Laboratory data

composition & method & elastic constant C12 [GPa] \\
\hline
AgCl & experiment & 36.1 \\
LiBr (295 K) & experiment & 18.7 \\
Ni (298 K) & experiment & 157.1 \\
Sn (semiconducting form) & experiment & 29.3 \\